Table 9. Band gap of some solids
Material	Eg (eV)
Pb3Sb8S15	1.6
Ho2S3	2.58